Reported measurements

By experiment, one obtains for Mo (Im-3m, bcc, 293 K) a heat capacity of 23.9 J/(mol K). Measurements on SrAl2O4 (298 K) yield a heat capacity of 119.03 J/(mol K). By experiment, one obtains for Ba2TiO4 (298 K) a heat capacity of 149 J/(mol K). By experiment, one obtains for C (Fd-3m, diamond, 298 K) a heat capacity of 6.11 J/(mol K). By experiment, one obtains for Na3AlF6 (cryolite, 273 K) a heat capacity of 216.05 J/(mol K). By experiment, one obtains for Pb (273 K) a heat capacity of 26.02 J/(mol K). By experiment, one obtains for In2Se3 (α_H (hexagonal), extrapolated from data up to 285 K, 298.15 K) a heat capacity of 121.1 J/(mol K). By experiment, one obtains for Ag3SbS3 (pyrargyrite, mean over 0-100 C, 273 to 373 K) a heat capacity of 172 J/(mol K). By experiment, one obtains for Yb (fcc, 298 K) a heat capacity of 26 J/(mol K). By experiment, one obtains for BaCO3 (273 K) a heat capacity of 82.5 J/(mol K). Measurements on Ni (mean over temperature range, 287 to 370 K) yield a heat capacity of 26.79 J/(mol K). Measurements on C (graphite, commercial reactor-grade blocks, 298 K) yield a heat capacity of 8.64 J/(mol K). By experiment, one obtains for SiC (α, hexagonal, 298 K) a heat capacity of 26.7 J/(mol K). By experiment, one obtains for PbCO3 (Pnma, cerussite, 293.5 K) a heat capacity of 87 J/(mol K). By experiment, one obtains for Mg2SiO4 (forsterite (olivine)) a heat capacity of 118 J/(mol K). Measurements on As2O3 (claudetite, 296 K) yield a heat capacity of 102 J/(mol K). By experiment, one obtains for BaY2F8 (monoclinic) a heat capacity of 230 J/(mol K). Measurements on Ge (Fd-3m, diamond cubic) yield a heat capacity of 22.8 J/(mol K). By experiment, one obtains for Zn (mean over 0-100 C, 273 to 373 K) a heat capacity of 25.2 J/(mol K). Measurements on Ca2Mg5Si8O22(OH)2 (tremolite, from fitted Cp equation, 298 K) yield a heat capacity of 655.9 J/(mol K). Measurements on Mn (I-43m, α, 293 K) yield a heat capacity of 26.1 J/(mol K). By experiment, one obtains for HfN (Fm-3m, rock salt) a heat capacity of 40.4 J/(mol K). Measurements on Ca(OH)2 yield a heat capacity of 89 J/(mol K). Measurements on LiBr (298 K) yield a heat capacity of 48.91 J/(mol K). Measurements on CaSO4 (298 K) yield a heat capacity of 99.66 J/(mol K). Measurements on MgSiO3 (enstatite (monoclinic), 298 K) yield a heat capacity of 82.12 J/(mol K). Measurements on La(NO3)3(H2O)6 (298 K) yield a heat capacity of 421.4 J/(mol K). By experiment, one obtains for TeO2 (298 K) a heat capacity of 63.9 J/(mol K). By experiment, one obtains for TiBr2 (powder, 298 K) a heat capacity of 78.72 J/(mol K). Measurements on Si3N4 (amorphous, film, LPCVD film, 300 K) yield a heat capacity of 98 J/(mol K). Measurements on UO2SO4(H2O)3 (298 K) yield a heat capacity of 282.8 J/(mol K). Measurements on FeSi2 (298 K) yield a heat capacity of 64.2 J/(mol K).